- CrB2 (P6/mmm, AlB2 type): Vickers hardness (measured) 1800 kgf/mm²
- W (approximate value): Vickers hardness (measured) 400 kgf/mm²
- SiO (amorphous, film, 300 K): Vickers hardness (measured) 300 kgf/mm²
- Pt0.899Ir0.101: Vickers hardness (measured) 120 kgf/mm²